compound, source, diffusion prefactor D0 [cm²/s]
"Ni (below 1 at% Mg, for Mg)", experimental, 0.44